Experimental results

[measured] CaSO4(H2O)2 (gypsum, approximate value at ordinary temperature, 298 K): thermal conductivity = 1.3 W/(m K)
[measured] Be2C (ceramic, 2-12 wt% impurities or additions, over 90% dense, 298 K): thermal conductivity = 42.56 W/(m K)
[measured] Mo2N (cubic): thermal conductivity = 17 W/(m K)
[measured] C (Fd-3m, diamond, 300 K): thermal conductivity = 2310 W/(m K)
[measured] SiO2 (quartz, along c, 373 K): thermal conductivity = 8.65 W/(m K)
[measured] Sb2Te3 (R-3m, film, nanocrystalline film, total, 298 K): thermal conductivity = 0.42 W/(m K)
[measured] Pt (373 K): thermal conductivity = 69 W/(m K)
[measured] Al2O3 (R-3c, corundum, 1500 K): thermal conductivity = 4 W/(m K)
[measured] CdTe (impurities below 2e18 cm-3, 150 K): thermal conductivity = 18.4 W/(m K)
[measured] Ti2AlC (211 MAX phase, 298 K): thermal conductivity = 46 W/(m K)
[measured] LaCo0.7Ni0.3O3 (300 K): thermal conductivity = 1.9 W/(m K)
[measured] LuScO3 (Ia-3, cubic sesquioxide, undoped): thermal conductivity = 3.9 W/(m K)